composition & method & Frenkel pair formation energy [eV] \\
\hline
SrF2 (anion Frenkel, for F) & experiment & 2.3 \\
BaF2 (Fm-3m, fluorite, anion Frenkel pair enthalpy, for F) & experiment & 1.9 \\
AgI (P63mc, wurtzite) & experiment & 0.69 \\
Cu (approximate, after irradiation, for Cu) & experiment & 5.5 \\
TiO2 (P42/mnm, rutile, cation Frenkel pair enthalpy, from Nb-doped samples at two temperatures, for Ti) & experiment & 4.7 \\
ZnO (singly charged defects, for Zn) & experiment & 4.42 \\
AgI (for Ag) & experiment & 0.69 \\
AgBr (enthalpy term of the Frenkel free enthalpy, for Ag) & experiment & 1.06 \\
ZnO (singly charged interstitial and vacancy, for Zn) & experiment & 4.42 \\
Al (electron irradiated, for Al) & experiment & 3.7 \\
CuCl (γ, cation Frenkel, for Cu) & experiment & 1.11 \\
PbF2 (Fm-3m, fluorite, anion Frenkel pair, well below Tc, for F) & experiment & 1 \\